Measured properties

Researchers measured LuAlB4 (298 K) and found that its Vickers hardness is 14 GPa.
Researchers measured Ti50Zr10Cu40 (amorphous) and found that its Vickers hardness is 4.74 GPa.
Researchers measured B4C and found that its Vickers hardness is 28 GPa.
Researchers measured Cu4Al3 (polycrystal, ζ, 49 N load) and found that its Vickers hardness is 5.77 GPa.
When CaSO4(H2O)2 (gypsum) is measured, the Vickers hardness is 0.36 GPa.
Researchers measured MoSi2 (I4/mmm, polycrystal, C11b, hot-pressed at 1700 C, grain size 18.4 um) and found that its Vickers hardness is 9.07 GPa.
When SiC (ceramic, plasma pressure compacted at 1700 C, 99.8% dense) is measured, the Vickers hardness is 23.1 GPa.
When SiC (ceramic, approximate, fine-grained engineering ceramic) is measured, the Vickers hardness is 28 GPa.